Values from experiment

| compound | bond length [Å], lab-measured |
|---|---|
| La2S3 (Th3P4 type, for La-S) | 3 |
| MgO (periclase, for Mg-O) | 2.1 |
| LuAsO4 (I41/amd, zircon, shorter of two rare-earth-oxygen distances, for Lu-O) | 2.2 |
| TlCl (for Tl-Cl) | 3.3 |
| MnO (Fm-3m, rocksalt, for Mn-O) | 2.2 |
| PdF2 (P213, powder, high-pressure, distorted fluorite type, for Pd-F) | 2.2 |
| SiO2 (α-quartz, shorter of two Si-O bonds, for Si-O) | 1.6 |
| Ba(AuF6)2 (powder, for Au-F) | 1.9 |
| UO2(NO3)2(H2O)6 (water H2O(9), first H, for O-H) | 0.95 |
| Ba4Sb4Se11 (one of two distinct Se-Se pairs, for Se-Se) | 2.4 |
| PBr7 (shorter bond of Br3- anion in PBr4+ Br3-, for Br-Br) | 2.4 |
| YAlGe (Cmcm, for Y-Ge) | 2.9 |